Reported measurements

[measured] NaFeF4 (powder, for Fe, 293 K): quadrupole splitting = 0.69 mm/s
[measured] Na2Fe5Si8O22(OH)2 (riebeckite, Fe3+ at M2 site, for Fe, 298 K): quadrupole splitting = 0.43 mm/s
[measured] (Y0.70Ca0.30)Sr2Cu2.78Fe0.01(PO4)0.21O6.16 (Pmmm, polycrystal, species B, fivefold pyramidal Cu(1) site, for Fe, 298 K): quadrupole splitting = 1.02 mm/s
[measured] FeTe (β, for Te, 82 K): quadrupole splitting = 3 mm/s
[measured] Fe3Al2Si3O12 (Ia-3d, almandine garnet, for Fe, 298 K): quadrupole splitting = 3.5 mm/s
[measured] Fe3Ge (Pm-3m, cubic L1_2 (ε1), for Fe, 298 K): quadrupole splitting = 0.26 mm/s
[measured] Y2Fe14B (8j2 site, for Fe, 298 K): quadrupole splitting = 0.29 mm/s
[measured] Li1.11FePS3 (Fe(B) site, reduced iron, for Fe, 298 K): quadrupole splitting = 0.52 mm/s
[measured] Fe5C2 (χ, site with largest field, for Fe, 298 K): quadrupole splitting = 0.08 mm/s
[measured] Ca1.2Ce0.5La0.2Al1.7Fe1.2Si3O12(OH) (epidote, octahedral Fe2+, area fraction 0.58, for Fe, 298 K): quadrupole splitting = 1.67 mm/s
[measured] Ca0.5La0.5FeO2.618 (powder, perovskite, octahedral Fe2+, S=0, for Fe): quadrupole splitting = 0.812 mm/s
[measured] MgC(Ni0.9Fe0.1)3 (MgCNi3 type, for Fe, 300 K): quadrupole splitting = 1.28 mm/s